composition, source, quadrupole splitting [mm/s]
"Y3Fe5O12 (amorphous, for Fe, 298 K)", measured, 1.12
"FeSO4(H2O)7 (for Fe, 298 K)", measured, 3.217